| compound | density [g/cm³], experimental |
|---|---|
| H3PO4 (P21/c, monoclinic, 298 K) | 1.99 |
| BN (amorphous, 296 K) | 2.28 |
| Pb (293 K) | 11.392 |
| Mn7Zn4(AsO4)2(SiO4)2(OH)8 (kolicite) | 4.17 |
| HgCl (calomel, 298 K) | 7.166 |
| Tm2(SO4)3 (sample not very pure, 296 K) | 3.906 |
| BaLu2S4 (Pnma, CaFe2O4 type) | 5.99 |
| AlN | 3.28 |
| SiO2 (low quartz (α), 293 K) | 2.651 |
| HoAl3 (hexagonal) | 5.372 |
| TlI (β) | 7.3 |
| Na2MgAlF7 (weberite, specific gravity of mineral) | 2.96 |
| PbFe12O19 (P63/mmc, magnetoplumbite) | 5.68 |
| Tl3AsS4 (fangite) | 6.18 |
| KAl2(AlSi3O10)(OH)2 (muscovite, 298 K) | 2.79 |
| NaI (cubic, Tl-doped) | 3.67 |
| YN (theoretical density, cubic) | 5.9 |
| LiCaAlF6 (P-31c, Cr3+-doped laser crystal) | 2.99 |
| Al (polycrystal, hard-drawn wire) | 2.7 |
| Fe3(AsO4)2(OH)3(H2O)5 (pharmacosiderite) | 2.8 |
| La2Zr2O7 (Fd-3m, ceramic, pyrochlore, theoretical X-ray density) | 6.05 |
| Zr0.8318Yb0.1682O1.9159 (Fm-3m, fluorite) | 6.659 |
| YSi | 4.515 |
| PbAs2S4 (sartorite) | 5.05 |
| Nb3Al | 7.272 |
| Ag2S (acanthite, typical average for mineral) | 7.22 |
| TiC (face centered cubic) | 4.92 |
| TeO2 (amorphous, 298 K) | 5.11 |
| Ca(NH2)2 (I41/amd, anatase type) | 1.74 |
| Be3Al2Si6O18 (beryl, specific gravity) | 2.72 |
| RaSO4 | 5.77 |
| MgCO3 | 3 |